Rh₅Y has a bandgap of 0 eV. It is a metal.

IrOsY is metallic, so its bandgap is 0 eV.